Researchers measured LiFeSO4F (triplite) and found that its monoclinic angle β is 120 °. Researchers measured Pb25.7Sn8.3Mn3.4Sb6.4S56.2 (ramosite, pseudo-hexagonal subcell, monoclinic) and found that its monoclinic angle β is 93 °. When (NH4)2Mn(SO4)2(H2O)6 (Tutton salt) is measured, the monoclinic angle β is 107 °. Researchers measured KNb6Cl12O2 (powder) and found that its monoclinic angle β is 101 °. When InI3 (yellow, monoclinic) is measured, the monoclinic angle β is 108 °. When CdNa3P3O10(H2O)12 is measured, the monoclinic angle β is 90 °. Researchers measured IrSb2 (E1_b, monoclinic) and found that its monoclinic angle β is 91 °. When CuSiF6(H2O)4 is measured, the monoclinic angle β is 105 °. When BeCl2(H2O)4.5 (monoclinic) is measured, the monoclinic angle β is 76 °. When CeVO4 (monoclinic, monazite-type, metastable, prepared by oxidation of CeVO3 below 400 C) is measured, the monoclinic angle β is 105 °. When Cu3Al4(PO4)2(OH)12(H2O)2 (sieleckiite, monoclinic) is measured, the monoclinic angle β is 93 °. When Ni2(CO3)(OH)2 (nullaginite) is measured, the monoclinic angle β is 90 °. Researchers measured CaMnSi2O6 (johannsenite, 298 K) and found that its monoclinic angle β is 106 °. Researchers measured BiPO4 (powder, monoclinic P21/m) and found that its monoclinic angle β is 96 °. When Mo2As3 (mC20) is measured, the monoclinic angle β is 137 °. When Pb2CoTeO6 (polycrystal, monoclinic (below 125 K), 5 K) is measured, the monoclinic angle β is 90 °.